| composition | melting point [°C], experimental |
|---|---|
| Sm2PbSe4 (congruent) | 1195 |
| BaAl2Si2O8 (celsian, monoclinic) | 1725 |
| TiF3 | 1230 |
| BaF2 (Fm-3m, CaF2 type) | 1368 |
| Be2B (Fm-3m, CaF2 type) | 1520 |
| NiSi2 (incongruent, peritectic) | 993 |
| La2O3 | 2304 |
| Ca2P6O17 (incongruent) | 780 |
| KNbCl6 | 396 |
| Hg2(ClO4)2(H2O)4 | 64 |
| TaAl3 | 1500 |
| DyCl3(H2O)6 | 155 |
| SnCl2 | 247.2 |
| SrI2(H2O)6 (congruent melting of hexahydrate) | 84 |
| Na2CrO4 | 792 |
| TlFeCl4 | 283 |
| Ni2V2O7 | 880 |
| Li2BeF4 (rhombohedral, willemite model structure, approximate value) | 470 |
| Fe3Al2(SiO4)3 (almandite (garnet), natural mineral, fuses to a glassy mass) | 1315 |
| Pt (99.9% purity) | 1769 |
| ZrC | 3580 |
| Na2HAsO4(H2O)7 | 57 |
| Cs (Im-3m, bcc) | 28 |
| Hg3TeBr4 (orthorhombic, incongruent) | 283 |